According to lab measurements, HgIn2Te4 (defect chalcopyrite structure uncertain, 298 K) has a band gap of 0.86 eV. According to lab measurements, Si has a band gap of 1.06 eV. According to lab measurements, B has a band gap of 1.6 eV. In the laboratory, Ga0.68In0.32As0.34P0.66 (film) shows a band gap of 1.7 eV. According to lab measurements, Al0.065Ga0.935Sb (from cutoff wavelength 1.55 um) has a band gap of 0.8 eV. In the laboratory, AlP (F-43m, zincblende, optical transmission, 300 K) shows a band gap of 2.45 eV. In the laboratory, Te (trigonal, thermal gap) shows a band gap of 0.33 eV. According to lab measurements, GaS (indirect, 298 K) has a band gap of 2.53 eV. In the laboratory, PbS (halite, 298 K) shows a band gap of 0.41 eV. In the laboratory, As2S3 (amorphous, glass, approximate value) shows a band gap of 2.4 eV. In the laboratory, MgO shows a band gap of 7.6 eV. According to lab measurements, Cu2BaSiSe4 (trigonal) has a band gap of 2.62 eV. According to lab measurements, La2Sn2O7 (Fd-3m, pyrochlore) has a band gap of 4.5 eV. According to lab measurements, HgCr2Se4 (Fd-3m, spinel, optical measurements, 300 K) has a band gap of 0.84 eV. According to lab measurements, CdTe (film, 2 K) has a band gap of 1.59 eV. According to lab measurements, FeTe2 (Pnnm, polycrystal, marcasite, thermal gap, from data above 600 K) has a band gap of 0.92 eV. In the laboratory, AlN (P63mc, wurtzite, 0 K) shows a band gap of 6.25 eV. According to lab measurements, ZnSe (direct, 0 K) has a band gap of 2.82 eV. In the laboratory, Cu2ZnGeSe4 (direct) shows a band gap of 1.63 eV. In the laboratory, Ru2Si3 (polycrystal, room-temperature modification, approximate thermal gap, resistivity vs temperature, 1050 to 1300 K) shows a band gap of 0.7 eV. In the laboratory, CuInSe2 (chalcopyrite, p-type) shows a band gap of 1.05 eV. In the laboratory, Ag2GeTe3 (electrical) shows a band gap of 0.25 eV. According to lab measurements, Nb2O5 (film, as-deposited film on (100) Si, liquid-source mist CVD, photoconductivity threshold, 298 K) has a band gap of 4.0 eV. In the laboratory, PbTe shows a band gap of 0.21 eV.